Values from experiment

According to lab measurements, B (sublimation enthalpy at 298 K, 298 K) has a cohesive energy of 552 kJ/mol.
In the laboratory, Fe (enthalpy of atomization) shows a cohesive energy of 418 kJ/mol.
According to lab measurements, B (atomisation enthalpy) has a cohesive energy of 563 kJ/mol.
In the laboratory, B2O3 (enthalpy of atomisation at 298 K, 298.15 K) shows a cohesive energy of 3150 kJ/mol.
In the laboratory, Na2Cr2O7 (298 K) shows a cohesive energy of 4730 kJ/mol.
In the laboratory, Mo (enthalpy of atomisation at 298 K, not 0 K, 298 K) shows a cohesive energy of 658 kJ/mol.
According to lab measurements, Rb (heat of atomization) has a cohesive energy of 81 kJ/mol.
According to lab measurements, Yb (heat of sublimation at 298 K, 298 K) has a cohesive energy of 152 kJ/mol.
According to lab measurements, CsBr has a cohesive energy of 591 kJ/mol.
According to lab measurements, As (enthalpy of atomisation at 298.15 K, 298.15 K) has a cohesive energy of 302 kJ/mol.
In the laboratory, Ti (0 K) shows a cohesive energy of 470 kJ/mol.
In the laboratory, Sc (enthalpy of atomization at 298.15 K, 298.15 K) shows a cohesive energy of 378 kJ/mol.
In the laboratory, Nb (enthalpy of atomization at 298 K, from standard state, 298 K) shows a cohesive energy of 721 kJ/mol.
According to lab measurements, W has a cohesive energy of 852 kJ/mol.
According to lab measurements, Hf has a cohesive energy of 611 kJ/mol.
In the laboratory, Cd (enthalpy of atomisation at 298 K, from standard state, 298 K) shows a cohesive energy of 112 kJ/mol.